Laboratory data

Sc (polycrystal, 1200 K) | experimental | density 2910 kg/m³
Pd (800 K) | experimental | density 11790 kg/m³
PtO2 (298 K) | experimental | density 10200 kg/m³
Be4Si2O7(OH)2 (Cmc21, bertrandite, 293 K) | experimental | density 2599 kg/m³
CoFe2O4 (literature input to plate model) | experimental | density 5300 kg/m³
SiO2 (film) | experimental | density 2220 kg/m³
Mo (200 K) | experimental | density 10210 kg/m³
LiNbO3 (trigonal, 298 K) | experimental | density 4655 kg/m³
Li (β, bcc) | experimental | density 533 kg/m³
TlCl (303 K) | experimental | density 7004 kg/m³
SiO2 (quartz, 400 K) | experimental | density 2650 kg/m³
Cu0.706Zn0.294 (70 wt% Cu, 30 wt% Zn brass, 293 K) | experimental | density 8522 kg/m³
Mo (1000 K) | experimental | density 10120 kg/m³
Al (fcc) | experimental | density 2690 kg/m³
SiO2 (quartz, before irradiation) | experimental | density 2648 kg/m³
Sn (β (white), 293 K) | experimental | density 7290 kg/m³
MoS2 (hexagonal, natural molybdenite) | experimental | density 4900 kg/m³
Cr (300 K) | experimental | density 7135 kg/m³
Cu (approximate) | experimental | density 8941 kg/m³
(Fe0.6Ni0.4)3(V0.96Ti0.04) (Pm-3m, L1_2) | experimental | density 7600 kg/m³
Te (293 K) | experimental | density 6240 kg/m³
Lu2O3 | experimental | density 9423 kg/m³
Os (800 K) | experimental | density 22320 kg/m³
NaAlSi3O8 (albite) | experimental | density 2650 kg/m³